{"formula": "Ti0.68Pd0.32 (bcc, congruent, solid solution)", "source": "experimental", "melting point [°C]": 1120}
{"formula": "Mn3O4 (tetragonal)", "source": "experimental", "melting point [°C]": 1567}
{"formula": "Sb", "source": "experimental", "melting point [°C]": 629.4}
{"formula": "MgGa2O4 (Fd-3m, spinel)", "source": "experimental", "melting point [°C]": 1950}
{"formula": "YbAs4Se7 (congruent)", "source": "experimental", "melting point [°C]": 725}
{"formula": "CuPb3Br7", "source": "experimental", "melting point [°C]": 300}
{"formula": "Bi2O3 (monoclinic)", "source": "experimental", "melting point [°C]": 817}
{"formula": "Ta0.675Mo0.325 (polycrystal, arc melted)", "source": "experimental", "melting point [°C]": 2850}